According to lab measurements, Ho (P63/mmc, hcp, helical antiferromagnet, conical ferromagnetic at lower temperature) has a Néel temperature of 133 K. In the laboratory, Ce2Rh0.7Co0.3Si3 (polycrystal, AlB2-derived hexagonal, change in slope of M/H at 5 kOe) shows a Néel temperature of 3 K. In the laboratory, CeAs (Fm-3m, NaCl type) shows a Néel temperature of 7 K. In the laboratory, Tb (upper limit of helical phase) shows a Néel temperature of 230 K. According to lab measurements, DyFeO3 (perovskite, Fe sublattice ordering, slightly canted) has a Néel temperature of 645 K. According to lab measurements, Li0.25Na0.75FeGe2O6 (ceramic, clinopyroxene, onset of incommensurately modulated magnetic order) has a Néel temperature of 15 K. According to lab measurements, Mn3PtN0.045 (approximate) has a Néel temperature of 555 K. In the laboratory, Dy3Al5O12 (Ia-3d, garnet, approximate value) shows a Néel temperature of 2.5 K. In the laboratory, UHg2 (P6/mmm, AlB2 type, approximate) shows a Néel temperature of 70 K. According to lab measurements, FeS (troilite) has a Néel temperature of 590 K. According to lab measurements, NH4MnCl3 has a Néel temperature of 110 K. In the laboratory, UO2 shows a Néel temperature of 30.6 K. According to lab measurements, La0.5Ca0.5MnO3 (from ferromagnetic to antiferromagnetic state on cooling) has a Néel temperature of 155 K. In the laboratory, TbMo6S8 (Chevrel) shows a Néel temperature of 1.05 K. According to lab measurements, La0.6Sr0.4FeO3 (perovskite, G-type spin ordering) has a Néel temperature of 310 K. In the laboratory, CrSe (P63/mmc, NiAs type) shows a Néel temperature of 285 K. In the laboratory, BiFeO3 (R3c, rhombohedral perovskite) shows a Néel temperature of 620 K. According to lab measurements, Fe0.66Ti0.34 has a Néel temperature of 275 K. In the laboratory, EuFeO3 (distorted perovskite) shows a Néel temperature of 662 K. In the laboratory, Ce (P63/mmc, β, dhcp, cubic sites) shows a Néel temperature of 12.5 K. According to lab measurements, Sr0.55Ba0.45MnO3 (P4mm, tetragonal perovskite, approximate, G-type, quoted for x = 0.44 and 0.45 together) has a Néel temperature of 210 K. According to lab measurements, HoB4 (P4/mbm, UB4 type, grown from Al flux) has a Néel temperature of 7.3 K. In the laboratory, Pr (P63/mmc, polycrystal, dhcp, order on one site type only; absent in single crystal) shows a Néel temperature of 25 K. In the laboratory, CaTi0.20Fe0.80O2.60 shows a Néel temperature of 543 K. In the laboratory, UPdSn (P63mc, GaGeLi type) shows a Néel temperature of 40 K. According to lab measurements, RbMnF4 has a Néel temperature of 4.2 K. According to lab measurements, HoNi2B2C (first-order transition to low-temperature antiferromagnetic state at zero field; long-range order sets in near 6 K) has a Néel temperature of 5.2 K. According to lab measurements, UGeTe has a Néel temperature of 73 K. In the laboratory, FeO (cubic (fcc)) shows a Néel temperature of 198 K. According to lab measurements, BaFe2Se3 (block-type antiferromagnetic order) has a Néel temperature of 256 K. In the laboratory, Mn1.9Fe0.1O3 shows a Néel temperature of 65 K. According to lab measurements, FeF2 has a Néel temperature of 78.11 K.